When Ta is measured, the thermal conductivity is 59 W/(m K).

When Be (P63/mmc, hcp, 1073 K) is measured, the thermal conductivity is 80.3 W/(m K).

When SrCl2 (ceramic, hot pressed with 3 vol% TiO2, corrected for TiO2 and radiation, 1000 K) is measured, the thermal conductivity is 0.628 W/(m K).

Researchers measured Ni (technical purity, 99.4%, 473 K) and found that its thermal conductivity is 59.4 W/(m K).

Researchers measured Cu3AsS4 (enargite) and found that its thermal conductivity is 3.02 W/(m K).

Researchers measured C (pyrolytic graphite, in the basal plane, 973 K) and found that its thermal conductivity is 549 W/(m K).

When Dy3Ga5O12 (garnet, 300 K) is measured, the thermal conductivity is 3.1 W/(m K).

When Pb (highest-purity specimen, 100 K) is measured, the thermal conductivity is 40 W/(m K).

When Co0.97Ir0.03Sb2.85As0.15 (skutterudite, 300 K) is measured, the thermal conductivity is 2.4 W/(m K).

Researchers measured Mg (smoothed by polynomial fit, 900 K) and found that its thermal conductivity is 144.91 W/(m K).

When TiC is measured, the thermal conductivity is 28 W/(m K).

Researchers measured Al2O3 (filler material) and found that its thermal conductivity is 30 W/(m K).

When MoS2 (film, 4 layers, CVD, in the basal plane, 300 K) is measured, the thermal conductivity is 36.9 W/(m K).

Researchers measured MgO (polycrystal, spectroscopically pure, 422 K) and found that its thermal conductivity is 29 W/(m K).

Researchers measured SiO2 (amorphous, fused quartz, 273.2 K) and found that its thermal conductivity is 1.33 W/(m K).

Researchers measured SiC (ceramic, dense sintered, 1% open porosity, 293 to 1273 K) and found that its thermal conductivity is 70 W/(m K).

Researchers measured Fe (Im-3m, bcc, 293 K) and found that its thermal conductivity is 74.9 W/(m K).

When TiN (ceramic, cubic, 400 K) is measured, the thermal conductivity is 24 W/(m K).

When Au (polycrystal, hammered, then long anneal at 380 C, 83 K) is measured, the thermal conductivity is 332 W/(m K).

When TiO2 (ceramic, commercial substrate) is measured, the thermal conductivity is 5 W/(m K).

When Ge2Sb2Te5 (film, crystalline phase) is measured, the thermal conductivity is 0.4 W/(m K).

When Al2O3 (ceramic, commercial sintered alumina, 99.7 wt% Al2O3, density 3.88, 323 K) is measured, the thermal conductivity is 32 W/(m K).

When VFe2Se4 (C2/m, polycrystal, pressed sample) is measured, the thermal conductivity is 2.13 W/(m K).

When Ni (573 K) is measured, the thermal conductivity is 67 W/(m K).

When Sb2Te3 (rhombohedral, Pb doped, along c, 298 K) is measured, the thermal conductivity is 2.4 W/(m K).

Researchers measured GaSb (1.5e+17 carriers per cm³, p-type, 300 K) and found that its thermal conductivity is 36 W/(m K).

Researchers measured Te (A8, along c) and found that its thermal conductivity is 3.96 W/(m K).

Researchers measured BeO (ceramic, 99.5% BeO commercial dense ceramic, density 2.88 g/cm3, 298 K) and found that its thermal conductivity is 230 W/(m K).

Researchers measured Al2O3 (R-3c, sapphire, Ti3+-doped laser crystal, 300 K) and found that its thermal conductivity is 27 W/(m K).

Researchers measured ThO2 (1500 K) and found that its thermal conductivity is 3.2 W/(m K).

Researchers measured Sn and found that its thermal conductivity is 73.2 W/(m K).

When Ba8Ga16.6Sn29.4 (clathrate-VIII, n-type, 150 K) is measured, the thermal conductivity is 1.2 W/(m K).